- Au (enthalpy of atomization at 298 K, 298 K): cohesive energy (lab-measured) 366.1 kJ/mol
- Rb (enthalpy of atomisation at 298 K, not 0 K, 298 K): cohesive energy (lab-measured) 82 kJ/mol
- Cs (enthalpy of atomization at 298 K, 298 K): cohesive energy (lab-measured) 76.06 kJ/mol
- Li (standard enthalpy of atomization): cohesive energy (lab-measured) 159.3 kJ/mol
- Ge (standard sublimation enthalpy, 298 K): cohesive energy (lab-measured) 372 kJ/mol
- KNO3 (298 K): cohesive energy (lab-measured) 1804.1 kJ/mol
- La (standard enthalpy of atomization at 298 K, 298 K): cohesive energy (lab-measured) 423 kJ/mol
- Sc (standard enthalpy of atomization): cohesive energy (lab-measured) 377.8 kJ/mol
- Al (standard enthalpy of atomisation at 298.15 K, 298 K): cohesive energy (lab-measured) 329.3 kJ/mol
- GaSb: cohesive energy (lab-measured) 587 kJ/mol
- Sn (atomization enthalpy at 298 K, not 0 K, 298 K): cohesive energy (lab-measured) 301.2 kJ/mol
- Li (enthalpy of atomization at room temperature, 298 K): cohesive energy (lab-measured) 159 kJ/mol
- Ti (atomisation enthalpy at 298 K from standard-state element, 298 K): cohesive energy (lab-measured) 473 kJ/mol
- Th (atomisation enthalpy at 298.15 K, 298 K): cohesive energy (lab-measured) 598.3 kJ/mol
- Pd (atomisation enthalpy at 298 K, 298 K): cohesive energy (lab-measured) 377 kJ/mol
- As (atomisation enthalpy at 298.15 K, 298 K): cohesive energy (lab-measured) 302.5 kJ/mol
- Ag (atomisation enthalpy at 298 K, 298 K): cohesive energy (lab-measured) 284.9 kJ/mol
- Rh (enthalpy of atomization at 298 K, from standard state, 298 K): cohesive energy (lab-measured) 557 kJ/mol
- Se (sublimation enthalpy to atoms): cohesive energy (lab-measured) 227.2 kJ/mol